Laboratory data

formula	density (measured) [g/cm³]
K2S3	2.102
AlN (theoretical density)	3.26
HgCrO4 (monoclinic, 298 K)	6.06
Lu (P63/mmc, hcp, 298 K)	9.835
Fe (γ (fcc), 1273 K)	7.63
Pm2O3	7.6
Na3PO4(H2O)12 (trigonal)	1.62
Mn0.54Ti0.41O (Fm-3m, NaCl type, pycnometric, includes lattice vacancies)	4.91
Mg2.28Al5.72Si4O17.72(OH)2.28 (yoderite)	3.311
SrSO4 (Pnma, celestite, specific gravity of mineral)	3.9
WO3	7.13
BaY2F8	5
Pb5Bi18Se32 (monoclinic)	7.78
Cu2(OH)3Cl (R-3m, paratacamite)	3.74
Mg (solid at melting point, 923 K)	1.649
Au (Fm-3m, fcc, native mineral)	19.2